{"formula": "TiCl3 (R-3, D0_5, 298 K)", "source": "lab-measured", "formation enthalpy [kJ/mol]": -714.2}